Reported measurements

When C (graphite, mean over 0 to 100 C, 273 to 373 K) is measured, the heat capacity is 8.53 J/(mol K).

When PbO (litharge, 293 K) is measured, the heat capacity is 46.8 J/(mol K).

Researchers measured Be and found that its heat capacity is 17.12 J/(mol K).

When Zn (mean over the range, 273 to 373 K) is measured, the heat capacity is 24.8 J/(mol K).

When Ca3(BO3)2 (298 K) is measured, the heat capacity is 187.9 J/(mol K).

Researchers measured Bi2S3 (298.15 K) and found that its heat capacity is 122.2 J/(mol K).

Researchers measured SiO2 (α-quartz, 298 K) and found that its heat capacity is 43.5 J/(mol K).

When SiO2 (quartz, mean over range, 283 to 373 K) is measured, the heat capacity is 47.4 J/(mol K).

Researchers measured Os (mean over the range, 273 to 373 K) and found that its heat capacity is 24.7 J/(mol K).

Researchers measured Ir (298 K) and found that its heat capacity is 24.99 J/(mol K).

Researchers measured SiC and found that its heat capacity is 30.2 J/(mol K).

When SrCO3 (Pnma, strontianite, 291 K) is measured, the heat capacity is 81 J/(mol K).